Reported measurements

[experimental] TiB2 (P6/mmm, C32): Vickers hardness = 4000 kgf/mm²